Experimental results

Be | measured | work function 480 kJ/mol